Values from experiment

compound, source, piezoelectric coefficient d33 [pC/N]
"K0.475Na0.475Li0.05Nb0.95Sb0.05O3 (ceramic, 298 K)", experimental, 283
"Bi0.42Pb0.58Sc0.42Ti0.58O3 (rhombohedral perovskite, 298 K)", experimental, 1300
K0.8Na0.2NbO3 ([001]C-poled), experimental, 104.2
"Ba0.85Ca0.15Ti0.90Zr0.10O3 (ceramic, perovskite, 298 K)", experimental, 620
(Bi0.5Na0.5)0.8(Bi0.5K0.5)0.2TiO3 (ceramic), experimental, 157
(Ba0.80Pb0.08Ca0.12)TiO3 (ceramic), experimental, 90
"Bi0.5Pb0.5Sc0.25Fe0.25Ti0.5O3 (ceramic, approximate, near morphotropic phase boundary)", experimental, 300
"Ba0.85Ca0.15Ti0.95Zr0.05O3 (ceramic, O-T phase boundary)", experimental, 458
AlN, experimental, 6.4
"CaBi4Ti4O15 (ceramic, Aurivillius bismuth-layered, conventionally prepared)", experimental, 7
"Na0.44K0.03Bi0.47Ba0.06TiO3 (ceramic, made with BaTiO3 nanowires)", experimental, 172
"Ba0.85Ca0.15Hf0.1Ti0.9O3 (ceramic, perovskite, at R-(O)-T phase boundary, 298 K)", experimental, 550
"Ba0.97Pb0.03TiO3 (ceramic, composition converted from 96:4 by mass)", experimental, 105
"BaTiO3 (ceramic, fine-grained, conventional sintering)", experimental, 405
"BaTiO3 (ceramic, poled Navy type IV ceramic, low field, 298 K)", experimental, 145
"Bi0.5Na0.5TiO3 (film, sol-gel film, printed as pm/V)", experimental, 24.8
"Bi3.7Sr0.3Ti2.7Ta0.3O12 (ceramic, conventionally sintered)", experimental, 14.6
"Bi4Ti2.93(Zn0.3333Nb0.6667)0.07O12 (ceramic, 298 K)", experimental, 30.5
"Bi0.51Pb0.49Ni0.255Ti0.745O3 (ceramic, approximate, at morphotropic phase boundary, 298 K)", experimental, 260
"Pb(Zn0.3333Nb0.6667)0.91Ti0.09O3 (R3m, rhombohedral perovskite, along [001])", experimental, 2200
"Bi0.5Na0.5TiO3 (R3c, ceramic, rhombohedral perovskite, hot-pressed, poled)", experimental, 93.4
"Ba0.92Ca0.08TiO3 (ceramic, tetragonal, textured ceramic, 97% texture, along [001])", experimental, 207
Al0.6Sc0.4N (typical value), experimental, 30
Bi7Ti4NbO21, experimental, 13